Measurements on Li13Sn5 (relative to BaSnO3, second 2d site, for Sn, 298 K) yield an isomer shift of 2 mm/s.